Values from experiment

## HgBa2CaCu2O6 (P4/mmm, Hg-1212)
Experimental results
unit cell: c = 12.657 Å

## Pu (I4/mmm, δ', tetragonal)
Experimental results
unit cell: a = 3.339 Å, c = 4.446 Å

## Ti0.25Fe0.75Ge4 (powder, pseudo-tetragonal, β-NiHg4-related, synthesized at 6 GPa, quenched, 298 K)
Experimental results
unit cell: a = 11.049 Å, b = 10.855 Å, c = 5.525 Å

## Na3BiO4 (α, monoclinic)
Experimental results
unit cell: a = 5.87 Å, b = 6.69 Å, c = 5.65 Å

## Zr5Sn3 (P63/mcm, D8_8 type)
Experimental results
unit cell: a = 8.46 Å, c = 5.78 Å

## KBr (cubic)
Experimental results
unit cell: a = 6.599 Å

## Yb0.02Ir4Sb12 (filled skutterudite, Yb content approximate)
Experimental results
unit cell: a = 9.243 Å

## C (diamond, 300 K)
Experimental results
unit cell: a = 3.567 Å

## ZrV2O7 (Pa-3)
Experimental results
unit cell: a = 8.76 Å

## CaTiO3 (perovskite)
Experimental results
unit cell: a = 5.383 Å, b = 5.446 Å, c = 7.645 Å

## RbCuCl3 (powder, γ, 4.2 K)
Experimental results
unit cell: a = 11.932 Å, b = 6.844 Å, c = 12.244 Å

## Ca3(VO4)2 (R3c, II, trigonal, 298 K)
Experimental results
unit cell: a = 10.813 Å, c = 38.039 Å

## Cs4La(NH2)7(NH3) (P21/c setting)
Experimental results
unit cell: a = 7.139 Å, b = 9.783 Å, c = 11.867 Å

## LaAl2 (Fd-3m, C15)
Experimental results
unit cell: a = 8.14 Å

## Nb4Zn2C1.5 (Fd-3m, η-carbide type, approximate carbon content)
Experimental results
unit cell: a = 11.74 Å

## Nd2O3 (cubic)
Experimental results
unit cell: a = 11.05 Å